Values from experiment

[experimental] CoS2 (Pa-3, pyrite): unit cell = a = 5.53 Å
[experimental] FeO(OH) (lepidocrocite): unit cell = b = 12.4 Å
[experimental] LuOOH (monoclinic): unit cell = a = 5.96 Å, b = 3.55 Å, c = 4.23 Å
[experimental] Sm2O2SO4 (powder, orthorhombic): unit cell = b = 4.08 Å
[experimental] CuNd3SnS7 (hexagonal): unit cell = a = 10.07 Å
[experimental] Ca3SiO5 (alite M): unit cell = a = 12.23 Å, b = 7.07 Å, c = 9.3 Å
[experimental] Mn0.05V0.96O (Fm-3m, NaCl type, 22% anion sublattice defects): unit cell = a = 4.08 Å
[experimental] Ba2Cu3O4Cl2 (I4/mmm, polycrystal, 298 K): unit cell = a = 5.51 Å, c = 13.82 Å
[experimental] UBiTe (P4/nmm, ZrSiS type): unit cell = a = 4.43 Å, c = 9.16 Å
[experimental] SiO2 (fibrous silica-W (orthorhombic), 293 K): unit cell = a = 4.7 Å, b = 5.2 Å, c = 8.4 Å
[experimental] Zn0.25Cd0.75B4O7 (powder): unit cell = a = 14.11 Å, b = 8.17 Å, c = 8.69 Å
[experimental] Ba(Eu0.5Nb0.5)O3 ((NH4)3FeF6 type ordered perovskite): unit cell = a = 8.51 Å